Reported measurements

Measurements on PbO (for Pb, 673 to 863 K) yield an activation energy of diffusion of 276 kJ/mol. By experiment, one obtains for Fe0.983V0.017 (for Cr) an activation energy of diffusion of 238.6 kJ/mol. By experiment, one obtains for Cu (for Mn, 773 to 976 K) an activation energy of diffusion of 204.3 kJ/mol. Measurements on Ag (volume diffusion, for Ag) yield an activation energy of diffusion of 190 kJ/mol. Measurements on KAlSi3O8 (sanidine, nominally dry, for O) yield an activation energy of diffusion of 245 kJ/mol. Measurements on (NH4)3PMo12O40 (4.35 um particles, for Rb) yield an activation energy of diffusion of 51.8 kJ/mol. By experiment, one obtains for Pt (for Au, 850 to 1265 K) an activation energy of diffusion of 252 kJ/mol. By experiment, one obtains for Fe (Fm-3m, γ (fcc), for N) an activation energy of diffusion of 169 kJ/mol. Measurements on TiO2 (for Fe, 1043 to 1273 K) yield an activation energy of diffusion of 230.3 kJ/mol. By experiment, one obtains for Fe (Fm-3m, fcc, above 1183 K, for C) an activation energy of diffusion of 155 kJ/mol. Measurements on Ce (γ, for Ag, 853 to 968 K) yield an activation energy of diffusion of 88.3 kJ/mol. Measurements on Zr (α, for Cu, in the basal plane, 888 to 1132 K) yield an activation energy of diffusion of 148.7 kJ/mol. By experiment, one obtains for BaF2 (for F, 623 to 1213 K) an activation energy of diffusion of 154.1 kJ/mol. Measurements on Fe (fcc, for Mn) yield an activation energy of diffusion of 282.15 kJ/mol. By experiment, one obtains for MgO (polycrystal, volume diffusion, extrinsic region, 100 ppm Ca-doped, sintered at 1250 C, for O, 1389 to 1515 K) an activation energy of diffusion of 283.3 kJ/mol. By experiment, one obtains for Ni (chemical diffusion, 0-4 at% Mn, for Mn, 1373 to 1573 K) an activation energy of diffusion of 280.9 kJ/mol. Measurements on ZrSiO4 (I41/amd, zircon, nominally dry, for O) yield an activation energy of diffusion of 448 kJ/mol. Measurements on Al (for Hg, 718 to 862 K) yield an activation energy of diffusion of 142 kJ/mol. Measurements on Cu (for Mn, 973 to 1348 K) yield an activation energy of diffusion of 195.5 kJ/mol. By experiment, one obtains for Pb (for Ag, 390 to 570 K) an activation energy of diffusion of 63.6 kJ/mol. Measurements on SiO2 (amorphous, vitreous silica, for He, 297 to 573 K) yield an activation energy of diffusion of 23.3 kJ/mol. Measurements on Na (bcc, first term of two-exponential fit, for Na) yield an activation energy of diffusion of 35.7 kJ/mol. Measurements on Sn (for Sn, in the basal plane, 425 to 500 K) yield an activation energy of diffusion of 108.4 kJ/mol. Measurements on Fe (Im-3m, α, paramagnetic, for Zn, 1072 to 1169 K) yield an activation energy of diffusion of 262.6 kJ/mol.